| Crystal | E_g (eV) |
|---|---|
| Eu2CuO4 | 1.7 |
| lead tin tetrafluoride | 3.5 |